Researchers measured Cr (293 K) and found that its unit cell is a = 2.884 Å.